Values from experiment

Au (fcc) was studied experimentally, and its vacancy migration energy equals 0.89 eV.
KBr (from doped material, for Br) was studied experimentally, and its vacancy migration energy equals 0.92 eV.
As measured, MgO (activation energy of Mg vacancy diffusivity, for Mg) is found to have a vacancy migration energy of 2.29 eV.
NaCl (Fm-3m, rocksalt, for Na) was studied experimentally, and its vacancy migration energy equals 0.8 eV.
As measured, NaCl (doped crystals, extrinsic range, for Na) is found to have a vacancy migration energy of 0.8 eV.
Si (doubly positive vacancy, cryogenic temperatures, for Si) was studied experimentally, and its vacancy migration energy equals 0.32 eV.
Bi4Ti3O12 (ceramic, oxidised in H2O2, relaxation activation energy, for O) was studied experimentally, and its vacancy migration energy equals 0.73 eV.
As measured, Al (effective migration energy, irradiated, 99.999% pure, low vacancy concentration) is found to have a vacancy migration energy of 0.61 eV.
KBr (cation migration, for K) was studied experimentally, and its vacancy migration energy equals 0.67 eV.
NaCl (from doped material, for Cl) was studied experimentally, and its vacancy migration energy equals 0.86 eV.
As measured, Al (monovacancy, diffusion activation energy minus formation energy) is found to have a vacancy migration energy of 0.55 eV.
As measured, KCl (anion vacancy motion enthalpy, for Cl) is found to have a vacancy migration energy of 1 eV.
As measured, Si (doubly negative vacancy, low-resistivity n-type) is found to have a vacancy migration energy of 0.18 eV.
Si (neutral vacancy V0) was studied experimentally, and its vacancy migration energy equals 0.45 eV.
Si (high temperature, under proton irradiation, for Si, 1053 to 1145 K) was studied experimentally, and its vacancy migration energy equals 1.8 eV.
Re (P63/mmc, hcp) was studied experimentally, and its vacancy migration energy equals 2.2 eV.